composition & method & refractive index \\
\hline
Ca2(SO4)(CO3)(H2O)4 (Pbcn, at 589 nm, rapidcreekite, middle principal value) & experiment & 1.518 \\
Ge (at 5000 nm) & experiment & 4.01 \\
Y2(MoO4)3 (at 570 nm, tetragonal, along c) & experiment & 2.031 \\
CaMg0.82Fe0.18(CO3)2 (R-3, at 671 nm, dolomite, in the basal plane) & experiment & 1.6931 \\
CuCl (printed as n_e) & experiment & 1.97 \\
NaBeSi3O7(OH) (at 589 nm, eudidymite, single value) & experiment & 1.546 \\
CaFeSi2O6 (at 589 nm, hedenbergite, greatest principal value) & experiment & 1.7551 \\
Na4Ca2Mg3Al8(SO4)10(SiO4)2(OH)10(H2O)40 (at 589 nm, chessexite, middle principal value) & experiment & 1.46 \\
ZnS (at 625 nm, hexagonal, in the basal plane) & experiment & 2.354 \\
TiO2 (telecom-band filter plates, in the basal plane) & experiment & 2.451 \\
MgAl2O4 (Fd-3m, at 436 nm, spinel) & experiment & 1.7322 \\
BaF2 & experiment & 1.49 \\